Laboratory data

When TeI3AsF6 is measured, the unit cell is a = 8.243 Å, b = 10.755 Å, c = 12.66 Å.
When Tb2OsB6 (powder, Y2ReB6 type) is measured, the unit cell is a = 9.189 Å, b = 11.561 Å, c = 3.657 Å.
Researchers measured Zn2P2O7 (α, I2/c setting) and found that its unit cell is a = 20.068 Å, b = 8.259 Å, c = 9.099 Å.
Researchers measured ThB6 (cubic) and found that its unit cell is a = 4.112 Å.